Laboratory data

As measured, LiNbO3 (at 1e+06 nm, in the basal plane) is found to have an extinction coefficient of 0.002. TiSi2 (at 619.9 nm, C54, along b) was studied experimentally, and its extinction coefficient equals 2.647. ZnS (film, at 632.8 nm, rf-sputtered) was studied experimentally, and its extinction coefficient equals 0.00207. Ag (at 589.3 nm, 298 K) was studied experimentally, and its extinction coefficient equals 3.64. Sm2O3 (amorphous, film, at 250 nm, approximate, pulsed laser deposited, Cauchy-Urbach fit, 298 K) was studied experimentally, and its extinction coefficient equals 0.03. Al (film, at 550 nm, indicative, varies with preparation) was studied experimentally, and its extinction coefficient equals 6.033. Pt (film, at 1000 nm, sputtered) was studied experimentally, and its extinction coefficient equals 6.3. As measured, FeSi2 (film, at 1549.8 nm, defect CsCl, metallic phase, epitaxial on Si) is found to have an extinction coefficient of 3.116. As measured, InAs (at 3875 nm) is found to have an extinction coefficient of 0.000123. As measured, H2O (at 25000 nm, ice) is found to have an extinction coefficient of 0.0223. As measured, In (at 1050 nm, 298 K) is found to have an extinction coefficient of 7.94. As measured, Ti (at 1060 nm, 298 K) is found to have an extinction coefficient of 4. TiO2 (film, at 600 nm, evaporated layer) was studied experimentally, and its extinction coefficient equals 0.03. As measured, Pt (film, at 999 nm) is found to have an extinction coefficient of 6.299. Si3N4 (amorphous, film, at 193 nm) was studied experimentally, and its extinction coefficient equals 0.18. As measured, Au (at 580 nm) is found to have an extinction coefficient of 2.75.